Reported measurements

Experiment gives CaZn(CO3)2 (R-3, minrecordite, calculated from measured cell) a density of 3.4 g/cm³. Experiment gives Fe2SiO4 (fayalite) a density of 4.3 g/cm³. Experiment gives Cu (Fm-3m, fcc, 293 K) a density of 9 g/cm³. Experiments find that Na2CrOH(CrO4)2 (P21/m, directly measured density) has a density of 3.2 g/cm³. Experiments find that FeS2 (Pa-3, pyrite) has a density of 4.9 g/cm³. Experiment gives Rh2Ge (theoretical) a density of 11 g/cm³. Experiments find that LaPO4(H2O)0.5 (hexagonal LaPO4.1/2H2O type, X-ray density from lattice constants) has a density of 4.3 g/cm³. Experiment gives Ni (at 273 or 293 K) a density of 8.9 g/cm³. Experiments find that AgI (P63mc, iodargyrite, calculated from X-ray cell) has a density of 5.7 g/cm³. Experiment gives GaP (300 K) a density of 4.1 g/cm³. Experiment gives MgSO4 (Cmcm, orthorhombic) a density of 3 g/cm³. Experiments find that GeO2 (P42/mnm, rutile) has a density of 6.3 g/cm³.